Experimental results

Researchers measured Na (for Na, 349 to 371 K) and found that its diffusion prefactor D0 is 0.12 cm²/s.

Researchers measured Cu (interdiffusion, dilute limit, for Ti, 973 to 1283 K) and found that its diffusion prefactor D0 is 0.69 cm²/s.

Researchers measured Si (negative-defect term, proportional to n/ni, for As) and found that its diffusion prefactor D0 is 12 cm²/s.

Researchers measured Si (for B) and found that its diffusion prefactor D0 is 24 cm²/s.

Researchers measured Ge (for Ge, 822 to 1164 K) and found that its diffusion prefactor D0 is 25 cm²/s.

When Cd (P63/mmc, hcp, for Cd, in the basal plane, 383 to 588 K) is measured, the diffusion prefactor D0 is 0.1 cm²/s.

Researchers measured Nb0.15Ti0.85 (polycrystal, for Nb, 1123 to 1573 K) and found that its diffusion prefactor D0 is 0.0015 cm²/s.

When Zr (P63/mmc, polycrystal, α, for Ce, 923 to 1123 K) is measured, the diffusion prefactor D0 is 3.5e-07 cm²/s.

Researchers measured Ni (above Curie point, for D, 623 to 873 K) and found that its diffusion prefactor D0 is 0.003 cm²/s.

When Si (paired with 425 kJ/mol, for Si) is measured, the diffusion prefactor D0 is 20 cm²/s.

When Si (positive-vacancy component, scales with p/ni, for In) is measured, the diffusion prefactor D0 is 415 cm²/s.

Researchers measured Cd0.74Mn0.26Te (Te2-saturated vapour, for Cd, 723 to 1073 K) and found that its diffusion prefactor D0 is 2.5 cm²/s.

When Mo (for W) is measured, the diffusion prefactor D0 is 1.7 cm²/s.

When KCl (vacancy pair component, for K, 889 to 1020 K) is measured, the diffusion prefactor D0 is 5480 cm²/s.

When Ge (for He, 1023 to 1173 K) is measured, the diffusion prefactor D0 is 0.0061 cm²/s.

When Si (interstitial diffusion, intrinsic Si, for Ti, 1223 to 1473 K) is measured, the diffusion prefactor D0 is 0.015 cm²/s.